Measured properties

Ca3Mn(SO4)2(OH)6(H2O)3 (P-62c, despujolsite) was studied experimentally, and its unit cell equals a = 8.56 Å, c = 10.76 Å.

As measured, Ho2Fe14BH5.4 (P42/mnm, 298 K) is found to have a unit cell of a = 8.845 Å, c = 12.082 Å.

As measured, PaO (Fm-3m, rock-salt) is found to have a unit cell of a = 4.96 Å.

As measured, ScAlZn3O6 (R-3m, (1,3)-type) is found to have a unit cell of a = 3.242 Å, c = 41.12 Å.

LiGaGe2Se6 (orthorhombic, 93 K) was studied experimentally, and its unit cell equals a = 12.501 Å, b = 23.683 Å, c = 7.12 Å.

As measured, Si0.8Ge0.2 (Fd-3m, diamond, 298 K) is found to have a unit cell of a = 5.472 Å.

Zr0.91Ce0.09O2 (P42/nmc, ceramic, tetragonal, nominal composition, coexisting with monoclinic phase, 298 K) was studied experimentally, and its unit cell equals a = 3.624 Å, c = 5.216 Å.

As measured, MgRbP3O9 is found to have a unit cell of a = 7.177 Å, b = 11.981 Å, c = 9.339 Å.

KLaF4 was studied experimentally, and its unit cell equals a = 6.54 Å, c = 3.8 Å.

As measured, TlBi is found to have a unit cell of a = 3.988 Å.

LaScO3 (film, orthorhombic, twinned epitaxial film on SrTiO3(100), a and b not resolved) was studied experimentally, and its unit cell equals a = 5.84 Å, b = 5.84 Å.

Rb2CrCl4 (K2NiF4 type, pseudo-tetragonal cell) was studied experimentally, and its unit cell equals a = 5.095 Å, c = 15.751 Å.

UO2 (cF12) was studied experimentally, and its unit cell equals a = 5.47 Å.

Ga2Sn2S5 (orthorhombic) was studied experimentally, and its unit cell equals c = 10.893 Å.

Na2Mg3Fe2Si8O22(OH)2 (magnesio-riebeckite) was studied experimentally, and its unit cell equals a = 9.703 Å.

Tl(UO2)B5O8(OH)F (triclinic) was studied experimentally, and its unit cell equals a = 6.416 Å, b = 6.466 Å, c = 7.136 Å.

As measured, SiO2 (P4232, melanophlogite, 298 K) is found to have a unit cell of a = 13.402 Å.

ThPtIn (P-62m, Fe2P type, along c) was studied experimentally, and its unit cell equals c = 4.166 Å.

NiGe (B31) was studied experimentally, and its unit cell equals a = 5.8 Å, b = 5.37 Å, c = 3.42 Å.

ZnO (film, hexagonal, nanocrystalline, annealed at 450 C, 298 K) was studied experimentally, and its unit cell equals a = 3.26 Å.

BaZrO3 (Pm-3m, perovskite) was studied experimentally, and its unit cell equals a = 4.18 Å.

SrKPO4 (β-K2SO4 type) was studied experimentally, and its unit cell equals b = 5.51 Å.

ZnS (F-43m, zincblende, 298 K) was studied experimentally, and its unit cell equals a = 5.415 Å.

Hg1.25TiS2 (monoclinic) was studied experimentally, and its unit cell equals a = 5.921 Å, b = 3.407 Å, c = 8.866 Å.

As measured, Ti4Sb (P63/mmc, Ni3Sn type (D019), Ti-rich of ideal Ti3Sb) is found to have a unit cell of a = 5.958 Å, c = 4.808 Å.

PbLu3Nb6Br15O6 (powder, cubic) was studied experimentally, and its unit cell equals a = 14.702 Å.

MoC0.75 (Fm-3m, B1, rapidly quenched from the melt) was studied experimentally, and its unit cell equals a = 4.278 Å.

Nd(BrO3)3(H2O)9 (P63mc) was studied experimentally, and its unit cell equals a = 11.8 Å, c = 6.76 Å.

Na8Al6Si6O24Cl2 (sodalite, synthetic, prepared at 900 C in nitrogen) was studied experimentally, and its unit cell equals a = 8.89 Å.

As measured, MgSO4 is found to have a unit cell of a = 6.506 Å, b = 7.893 Å, c = 5.182 Å.

As measured, HgB4O7 (powder) is found to have a unit cell of a = 8.792 Å, b = 14.107 Å, c = 8.382 Å.

CeVO3 (tetragonal) was studied experimentally, and its unit cell equals a = 5.519 Å, c = 7.809 Å.